formula, source, refractive index
"SiO2 (at 589 nm, low quartz, mean of principal indices)", measured, 1.549
"KPtCl3(NH3)(H2O) (at 589 nm, middle principal value)", measured, 1.5754
"NaCl (film, at 550 nm)", measured, 1.54
La(NO3)3 (at 589 nm), measured, 1.598